Values from experiment

Measurements on InAs (F-43m, zincblende) yield a hardness of 430 kgf/mm².